Experiments find that Ga (approximate value, intermediate temperature range, calorimetric) has a Debye temperature of 220 K.